Experimental results

formula	Schottky barrier for electrons (experimental) [eV]
Si (typical value, lightly doped n-type, with PtSi)	0.85
GaAs ((100) face, n-type, S at interface, with Au)	1.02
Si ((111) face, n-type, with Au)	0.78
ZnO (n-type, UV-ozone cleaned, ideality factor 1.5, with Pt)	0.7
GaAs (n-type, apparent barrier, annealed at 50 C, inhomogeneous interface, with Al)	0.71
GaAs (n-type, 3.0 ML Ga interlayer, with Sb)	1.01
GaP (with Au)	1.28
Si (n-type, about 0.5 ohm cm, with Au)	0.82
ZnO ((11-20) face, as-grown surface; ideality factor 1.33, with Ag)	0.89
TiO2 (35 nm sputtered Au, in air, barrier raised by adsorbed oxygen, with Au, 488 K)	1.31
InP ((111) face, n-type, chemically etched surface, with Au, 300 K)	0.45
SiO2 (amorphous, film, metal Fermi level to SiO2 conduction band edge, with Au)	4.1
InP ((110) face, n-type, clean UHV-cleaved surface, with Au)	0.42
GaN (n-type, contact annealed at 500 C, with Re)	1.06
Si (with Cr, 300 K)	0.61
Si (n-type; average where reported values spread, with Co, 300 K)	0.81